Reported measurements

[experimental] BaI2(H2O)7 (298 K): formation enthalpy = -639.7 kcal/mol
[experimental] SiI4 (298 K): formation enthalpy = -45.3 kcal/mol
[experimental] Rb2O (marked doubtful in source): formation enthalpy = -78.9 kcal/mol
[experimental] Fe(OH)2 (298 K): formation enthalpy = -135.62 kcal/mol
[experimental] BaH4(PO4)2: formation enthalpy = -735.9 kcal/mol
[experimental] Cs2CO3 (298 K): formation enthalpy = -271.88 kcal/mol
[experimental] CaAl2O4(H2O)10 (298 K): formation enthalpy = -1271.4 kcal/mol
[experimental] Bi2(SO4)3 (298 K): formation enthalpy = -607.1 kcal/mol